Experimental results

Au (fcc, along [111]) was studied experimentally, and its Young's modulus equals 114 GPa.

Ni (constant magnetic field, polarized, 99.9% nickel) was studied experimentally, and its Young's modulus equals 200 GPa.

GaP (derived from single-crystal elastic constants, along [011]) was studied experimentally, and its Young's modulus equals 144.7 GPa.

As measured, Ni80P20 (amorphous, film, electroless film, along growth direction, along c, 303 K) is found to have a Young's modulus of 76 GPa.

YBa2Cu3O7 (4.2% porosity, nominal oxygen content) was studied experimentally, and its Young's modulus equals 104 GPa.

Bi (polycrystal) was studied experimentally, and its Young's modulus equals 31.716 GPa.

Pb(Mg0.2233Nb0.4467Ti0.33)O3 (1/s11 at constant field, perpendicular to poling axis) was studied experimentally, and its Young's modulus equals 14.5 GPa.

Mo (polycrystal, metal wire) was studied experimentally, and its Young's modulus equals 329 GPa.

Ti0.901Mo0.099 (polycrystal, β (bcc), Ti-18Mo by mass, solution treated and quenched) was studied experimentally, and its Young's modulus equals 75 GPa.

Al2O3 was studied experimentally, and its Young's modulus equals 403 GPa.

Ti3SiC2 (312 MAX phase) was studied experimentally, and its Young's modulus equals 343 GPa.

W (Im-3m, bcc) was studied experimentally, and its Young's modulus equals 382.46 GPa.

As measured, Al2O3 (crystals) is found to have a Young's modulus of 380 GPa.

As measured, Si3N4 (whisker, along whisker axis, α or β not distinguished) is found to have a Young's modulus of 382.2 GPa.

As measured, Ti3AlC2 (P63/mmc) is found to have a Young's modulus of 297 GPa.

As measured, (ZrO2)0.97(Y2O3)0.03 (ceramic, tetragonal, Y-TZP, 5.2 wt% Y2O3, typical value, 298 K) is found to have a Young's modulus of 200 GPa.

Si3N4 (hexagonal) was studied experimentally, and its Young's modulus equals 310 GPa.

SiC (ceramic, β, boron-doped sintered, secant modulus, not corrected for porosity, 1273 K) was studied experimentally, and its Young's modulus equals 436 GPa.

As measured, Al2O3 (R-3c, sapphire, along a) is found to have a Young's modulus of 430 GPa.

As measured, Sr (Fm-3m, α (A1), 298 K) is found to have a Young's modulus of 15.7 GPa.

As measured, Pd (polycrystal, annealed) is found to have a Young's modulus of 110.63 GPa.

Al23O27N5 (ceramic, γ-AlON) was studied experimentally, and its Young's modulus equals 323 GPa.

Al2O3 (ceramic, 1273 K) was studied experimentally, and its Young's modulus equals 322 GPa.

Cu (typical value, 298 K) was studied experimentally, and its Young's modulus equals 110 GPa.